Values from experiment

Experiment gives Si (2-/- transition, for divacancy) a defect level below the conduction band of 0.23 eV. Experiments find that GaAs (electron-irradiated, level depends on charge state, tentative defect assignment, for mixed divacancy (Ga vacancy + As vacancy)) has a defect level below the conduction band of 0.72 eV.